Laboratory data

- TiC0.921 (975 K): unit cell (lab-measured) a = 4.34 Å
- Hg5Ga2Te8 (zincblende superlattice, 298 K): unit cell (lab-measured) a = 6.24 Å
- Tl2Ba2CuO6 (I4/mmm): unit cell (lab-measured) a = 3.87 Å, b = 3.87 Å, c = 23.24 Å
- GaHo (CrB type): unit cell (lab-measured) a = 4.28 Å, b = 10.8 Å, c = 4.04 Å
- GdCo0.8Cu4.2: unit cell (lab-measured) a = 5.03 Å, c = 4.08 Å
- CrS (P63/mmc, NiAs type): unit cell (lab-measured) a = 3.46 Å, c = 5.77 Å
- W2C: unit cell (lab-measured) a = 3 Å, c = 4.72 Å
- Pd3Pb2Se2 (hexagonal axes): unit cell (lab-measured) a = 5.89 Å
- SiC (6H): unit cell (lab-measured) a = 3.09 Å, c = 15.12 Å
- Zr3Al2 (tetragonal): unit cell (lab-measured) a = 7.63 Å, c = 7 Å
- Sr(Rh0.5Sb0.5)O3 (orthorhombic): unit cell (lab-measured) a = 5.77 Å, b = 5.55 Å, c = 7.99 Å
- InAs (strain-free): unit cell (lab-measured) a = 6.06 Å